How wide is the band gap in AgGaSiSe4? It's 2.63 eV.

AgTlSe2 has a 0.72 eV band gap.